Experiments find that ZnTe (F-43m, zincblende) has a spin-orbit splitting of the valence band of 900 meV.